Values from experiment

[lab-measured] Zn4B6O13: band gap = 5.8 eV
[lab-measured] In2S3 (film, β, tetragonal, spray deposited, O and Cl contaminants): band gap = 2.64 eV
[lab-measured] PbVO2(SeO3)F (orthorhombic): band gap = 2.69 eV
[lab-measured] ZnSe (low temperature, exciton energy plus binding energy, exciton spectroscopy): band gap = 2.82 eV
[lab-measured] Al2O3 (film): band gap = 8.6 eV
[lab-measured] CuInTe2 (optical and electrical conductivity): band gap = 1.04 eV
[lab-measured] InBO3 (R-3c, powder, calcite type): band gap = 5.3 eV
[lab-measured] Si (diamond structure, indirect, 298 K): band gap = 1.12 eV
[lab-measured] In2S3: band gap = 2.12 eV
[lab-measured] Sb2Se3 (Pnma, indirect): band gap = 1.03 eV
[lab-measured] SiC (P63mc, 4H, low temperature (5 K or below), exciton gap plus exciton binding energy): band gap = 3.29 eV
[lab-measured] Ga2O3 (C2/m, β, indirect, Mg-doped, (010) plane, polarized transmittance, 298 K): band gap = 4.4 eV
[lab-measured] CsZnDyTe3 (orthorhombic, approximate): band gap = 2.12 eV
[lab-measured] ZnTe (0 K): band gap = 2.39 eV
[lab-measured] Sn (monolayer, stanene, single layer grown on InSb, electronically coupled to substrate, ARPES): band gap = 0.44 eV
[lab-measured] CuFeS2 (I-42d, chalcopyrite, natural sample, 298 K): band gap = 0.5 eV
[lab-measured] AlSb (F-43m, sphalerite, 298 K): band gap = 1.6 eV
[lab-measured] BN (298 K): band gap = 5.9 eV
[lab-measured] SiO2 (amorphous, approximate, value uncertain): band gap = 9.0 eV
[lab-measured] La2S3: band gap = 2.8 eV
[lab-measured] GaAs (direct, corrected for exciton absorption, optical absorption, 294 K): band gap = 1.44 eV
[lab-measured] AlSb (cubic, indirect): band gap = 1.6 eV
[lab-measured] PbTe (probably low temperature, magneto-optical): band gap = 0.19 eV
[lab-measured] CuIn(Se0.87S0.13)2 (film, solution-processed film, 45 nm grains): band gap = 1.1 eV